When RbBr is measured, the melting point is 683 °C. When RbAg4I5 (cubic) is measured, the melting point is 228 °C. When Cr7C3 is measured, the melting point is 1780 °C. When CuAl2 (θ) is measured, the melting point is 591 °C. Researchers measured PI3 (hexagonal) and found that its melting point is 61 °C. Researchers measured Mg2Ge (cubic) and found that its melting point is 1120 °C. When Al3Zr (I4/mmm, DO23) is measured, the melting point is 1580 °C. Researchers measured TaN and found that its melting point is 2800 °C.